Laboratory data

Al2O3 (corundum, mean over 0-100 C, 273 to 373 K) was studied experimentally, and its heat capacity equals 84.5 J/(mol K). As measured, Cu2O (298 K) is found to have a heat capacity of 64 J/(mol K). As measured, Au (mean over 0-100 C, 273 to 373 K) is found to have a heat capacity of 25.6 J/(mol K). As measured, LaF3 (hexagonal) is found to have a heat capacity of 99.6 J/(mol K). As measured, Sr4Al2O7 (298 K) is found to have a heat capacity of 253.66 J/(mol K). GaSb was studied experimentally, and its heat capacity equals 47.61 J/(mol K). NH4Cl (solid, 296 to 373 K) was studied experimentally, and its heat capacity equals 87.6 J/(mol K). Sb (rhombohedral, 293 K) was studied experimentally, and its heat capacity equals 25.1 J/(mol K). As measured, UO3 (298 K) is found to have a heat capacity of 81.67 J/(mol K). SrO2 (I4/mmm, 298 K) was studied experimentally, and its heat capacity equals 69 J/(mol K). SnI2 (298 K) was studied experimentally, and its heat capacity equals 78.5 J/(mol K). As measured, Y is found to have a heat capacity of 25.9 J/(mol K). Fe (298 K) was studied experimentally, and its heat capacity equals 25.2 J/(mol K). CrBr3 (298.15 K) was studied experimentally, and its heat capacity equals 96.4 J/(mol K). Pd (listed as c_v, 293 K) was studied experimentally, and its heat capacity equals 26 J/(mol K). C (Fd-3m, diamond) was studied experimentally, and its heat capacity equals 6.184 J/(mol K).